composition	unit cell (measured)
CdS (hexagonal, 300 K)	a = 4.14 Å, c = 6.71 Å
HgSO4 (orthorhombic)	a = 4.82 Å, b = 6.58 Å, c = 4.79 Å